According to lab measurements, Si ((111) face, p-Si with SiOx surface layer, with Hg) has a Schottky barrier for holes of 0.56 eV.

According to lab measurements, GaAs ((100) face, p-type, with Mn) has a Schottky barrier for holes of 0.56 eV.